In the laboratory, Na8Al6Si6O24Cl2 (sodalite) shows a static permittivity of 6.8.

According to lab measurements, CuInSe2 (I-42d, chalcopyrite) has a static permittivity of 12.

According to lab measurements, LiNbO3 (unclamped, along a) has a static permittivity of 80.

According to lab measurements, Ca12Al14O33 (amorphous, film, 150 nm gate insulator film, 298 K) has a static permittivity of 12.

According to lab measurements, BaTiO3 (tetragonal, [111]-poled multidomain, 80 um domains, constant stress, along [111], 298 K) has a static permittivity of 1299.

According to lab measurements, Li2O (polycrystal, 298 K) has a static permittivity of 8.8.

In the laboratory, Al2O3 (ceramic, at 1 MHz, 99.9% pure, translucent, 298 K) shows a static permittivity of 10.1.

In the laboratory, GaAs (at 1 MHz, 298 K) shows a static permittivity of 13.2.

According to lab measurements, Gd2(Ti0.8Sn0.2)2O7 (pyrochlore, approximate value) has a static permittivity of 80.

According to lab measurements, WO3 (amorphous, film, anodic oxide) has a static permittivity of 23.

In the laboratory, BeO shows a static permittivity of 7.35.

In the laboratory, NaCl shows a static permittivity of 5.895.